composition	breakdown field (measured) [MV/cm]
SiC (P63mc, 4H, donor doping 3e16 cm-3, along c, 298 K)	2.8
SiO2 (P3221, quartz, 293 K)	0.3